Reported measurements

Experiments find that Mg has a cohesive energy of 1.5 eV per atom.
Experiments find that Sr (298 K) has a cohesive energy of 1.6 eV per atom.
Experiment gives Cu (sublimation enthalpy) a cohesive energy of 3.5 eV per atom.
Experiment gives Zr (from enthalpy values) a cohesive energy of 6.3 eV per atom.
Experiment gives Pb (heat of sublimation at 298 K, 298 K) a cohesive energy of 2 eV per atom.
Experiment gives TiB2 (hexagonal, atomization energy from thermochemical data at 298 K, 298 K) a cohesive energy of 6.5 eV per atom.
Experiments find that I (standard enthalpy of atomization at 298 K, 298 K) has a cohesive energy of 1.1 eV per atom.
Experiment gives Sb2O4 (0 K) a cohesive energy of 4.2 eV per atom.
Experiments find that F (solid) has a cohesive energy of 0.87 eV per atom.
Experiments find that Rn has a cohesive energy of 0.2 eV per atom.
Experiments find that MnBr2 has a cohesive energy of 3.1 eV per atom.
Experiments find that O (solid, 0 K) has a cohesive energy of 2.6 eV per atom.